Measured properties

ZnS (zinc blende, for Zn-S) | experimental | bond length 2.35 Å
CrCl2 (four short bonds of distorted octahedron, for Cr-Cl) | experimental | bond length 2.4 Å